Values from experiment

## Zn (hcp)
Experimental results
elastic constant C11: 161 GPa

## Er (P63/mmc, hcp, 300 K)
Experimental results
elastic constant C11: 84 GPa

## Pb (rounded, listed as longitudinal stiffness, 298 K)
Experimental results
elastic constant C11: 50 GPa

## Li
Experimental results
elastic constant C11: 16 GPa

## Mo (293 K)
Experimental results
elastic constant C11: 463 GPa

## Ca(OH)2 (P-3m1, portlandite)
Experimental results
elastic constant C11: 102 GPa

## KCl
Experimental results
elastic constant C11: 40 GPa

## Al72Pd19.5Mn8.5 (icosahedral quasicrystal)
Experimental results
elastic constant C11: 211 GPa